Experimental results

By experiment, one obtains for Ag2Te (P2/m, α, monoclinic) an electron mobility of 10000 cm²/(V s).